{"formula": "AlP (zincblende, 298 K)", "source": "measured", "refractive index": 3}
{"formula": "ZnSe (mid-infrared)", "source": "measured", "refractive index": 2.42}
{"formula": "Mg0.06Fe1.94SiO4 (Pnma, at 589 nm, olivine, natural mineral, minor Mn and Ca, middle principal value)", "source": "measured", "refractive index": 1.869}
{"formula": "Tl2Zn(SeO4)2(H2O)6 (at 589 nm, Tutton's salt, least principal value)", "source": "measured", "refractive index": 1.6414}
{"formula": "NaMnMgSnBe2(OH)(SiO4)3 (Imma, at 589 nm, sverigeite, middle principal value)", "source": "measured", "refractive index": 1.684}
{"formula": "Cs3Sb (at 405 nm)", "source": "measured", "refractive index": 1.98}
{"formula": "Mg2SiO4 (Pnma, at 589 nm, forsterite, least principal value)", "source": "measured", "refractive index": 1.6359}
{"formula": "Ca2CO3F2 (at 589 nm, least principal value)", "source": "measured", "refractive index": 1.525}